Experimental results

According to lab measurements, Ce3S4 (I-43d, Th3P4 type) has a density of 5.7 g/cm³. In the laboratory, Ca3Mn(SO4)2(OH)6(H2O)3 (P-62c, despujolsite) shows a density of 2.5 g/cm³.